{"formula": "Ca3SiO5 (powder, M1, high-temperature polymorph)", "source": "experimental", "unit cell": "a = 12.33 Å, b = 7.14 Å, c = 25.42 Å"}